Laboratory data

Experiment gives CaTiO3 (powder, perovskite, calculated from X-ray cell, synthetic) a density of 4.04 g/cm³.
Experiment gives BaS2O3(H2O) (Pbcn, X-ray density from cell) a density of 3.337 g/cm³.